By experiment, one obtains for Pr (hexagonal) a Young's modulus of 37 GPa. Measurements on W (Im-3m, bcc, along [100]) yield a Young's modulus of 389 GPa. By experiment, one obtains for BeAl2O4 a Young's modulus of 446 GPa. Measurements on Be (polycrystal, grade S-200-FH) yield a Young's modulus of 303 GPa. Measurements on Pt0.351Pd0.516Rh0.133 (298 K) yield a Young's modulus of 167 GPa. Measurements on BaTiO3 (ceramic, tetragonal, sintered at 1300 C, nearly fully dense, grain size 1.35 um) yield a Young's modulus of 94 GPa. By experiment, one obtains for Al2O3 (particulate reinforcement) a Young's modulus of 380 GPa. Measurements on V (293 K) yield a Young's modulus of 118 GPa. By experiment, one obtains for B4C (ceramic) a Young's modulus of 432 GPa. By experiment, one obtains for W a Young's modulus of 392 GPa. Measurements on Si (polycrystal, approximate value) yield a Young's modulus of 161 GPa. Measurements on C (diamond, standard value for indenter tip) yield a Young's modulus of 1140 GPa. Measurements on Be (polycrystal, grade I-70A, contains minor BeO) yield a Young's modulus of 289 GPa. Measurements on Cu (polycrystal) yield a Young's modulus of 110 GPa. By experiment, one obtains for Fe0.748Al0.252 a Young's modulus of 163 GPa. Measurements on SiC (ceramic, sintered ceramic of density 3.1 g/cm3) yield a Young's modulus of 380 GPa.